compound & method & electronic permittivity \\
\hline
InSb (cubic) & experiment & 15.6 \\
Pb0.63Sn0.37Te (Fm-3m, 2.3e+20 carriers per cm³, NaCl type, p-type, Drude fit, 300 K) & experiment & 32.3 \\